Laboratory data

Researchers measured Mn2SiO4 (at 589 nm, tephroite, greatest principal value) and found that its refractive index is 1.8. When Pt(NH3)2(NO2)2 (isomer with NH3 trans to NH3, least principal value) is measured, the refractive index is 1.5. Researchers measured LiB3O5 (at 589.3 nm, least principal value) and found that its refractive index is 1.6. When B2O3 (amorphous, at 546.1 nm, 173 K) is measured, the refractive index is 1.5. Researchers measured PbNb4O11 (at 457.9 nm, middle principal value) and found that its refractive index is 2.5. Researchers measured Cs2UO2Cl4 (at 589 nm, least principal value) and found that its refractive index is 1.6. Researchers measured BaTiO3 (at 550 nm, tetragonal, in the basal plane) and found that its refractive index is 2.5. Researchers measured Al2O3 (corundum, 298 K) and found that its refractive index is 1.8. Researchers measured Mg6H4(BO3)4(SO4)2(H2O)7 (at 589 nm, sulfoborite, least principal value) and found that its refractive index is 1.5. Researchers measured BaCa(CO3)2 (at 589 nm, barytocalcite, middle principal value) and found that its refractive index is 1.7. When Mn3B7O13Cl (Pca21, at 589 nm, chambersite, greatest principal value) is measured, the refractive index is 1.7. When HgS (at 589 nm, rhombohedral, in the basal plane, 298 K) is measured, the refractive index is 2.9. When LiYF4 (at 1053 nm, doped with 1 at.% Nd, in the basal plane, 298 K) is measured, the refractive index is 1.4. Researchers measured Pr2(SO4)3(H2O)8 (at 589 nm, monoclinic, anisotropic crystal) and found that its refractive index is 1.6. When SiO2 (amorphous, film, at 632.8 nm, typical value) is measured, the refractive index is 1.5. When As2S3 (at 671 nm, orpiment, least principal value) is measured, the refractive index is 2.4. When Si3N4 (amorphous, film, at 632.8 nm, PECVD film, hydrogenated) is measured, the refractive index is 2. Researchers measured PbO (Pca21, at 671 nm, massicot, orthorhombic, least principal value) and found that its refractive index is 2.5. When CaMoO4 (at 1083 nm, along c, 292.65 K) is measured, the refractive index is 2. When BaF2(HF)3 (at 589 nm, greatest principal value) is measured, the refractive index is 1.4. When BaTiO3 (perovskite, n0) is measured, the refractive index is 2.4. When PbSe (film, at 5100 nm) is measured, the refractive index is 4.5. Researchers measured LiNbO3 (at 700 nm) and found that its refractive index is 2.3. Researchers measured Na3PO4(H2O)1 (at 589 nm, in the basal plane) and found that its refractive index is 1.5. Researchers measured ZnTe (F-43m, at 529 nm, zincblende) and found that its refractive index is 3.2. Researchers measured AgGaS2 (at 694 nm, along c, 293 K) and found that its refractive index is 2.5. When AlN (at 1240 nm, hexagonal, at 1 eV) is measured, the refractive index is 2.1. When CaF2 (transparent region) is measured, the refractive index is 1.4. Researchers measured Cr5Si3 (film, at 399.9 nm, polycrystalline film) and found that its refractive index is 1.4. Researchers measured Pd (at 8000 nm) and found that its refractive index is 3.1. Researchers measured BaAl2Si3O10(H2O)4 (at 589 nm, edingtonite, least principal value) and found that its refractive index is 1.5. Researchers measured CaMg2Si4O10(OH)2 (at 589 nm, calciotalc, greatest principal value) and found that its refractive index is 1.6.